Researchers measured Bi (for Bi-Bi) and found that its bond length is 3.07 Å. When TiO2 (I41/amd, anatase, for Ti-O) is measured, the bond length is 1.9374 Å. When RbBr (for Rb-Br) is measured, the bond length is 3.444 Å. When Ar (fcc, for Ar-Ar) is measured, the bond length is 3.75 Å. Researchers measured Ba2BiInSe5 (Cmc21, shortest, for Bi-Se, 293 K) and found that its bond length is 2.706 Å. Researchers measured Hg0.75Re0.25Sr2Ca2Cu3O8 (Hg-1223, dumbbell (apical) bond, vacuum annealed, for Hg-O) and found that its bond length is 1.931 Å. When HoH1.98 (for Ho-H) is measured, the bond length is 2.24 Å. When MnCO3 (R-3c, calcite type, for C-O, 298 K) is measured, the bond length is 1.288 Å. When BaUO3 (perovskite, for Ba-O) is measured, the bond length is 3.11 Å. When MgAl2O4 (Fd-3m, spinel, mean of six cation-oxygen distances in octahedral site, for Al-O) is measured, the bond length is 1.926 Å. When Kr (solid, for Kr-Kr, 4 K) is measured, the bond length is 3.993 Å. Researchers measured Mn2Si2O6 (P21/c, primitive clinopyroxene, mean of 4, SiA site, for Si-O) and found that its bond length is 1.633 Å.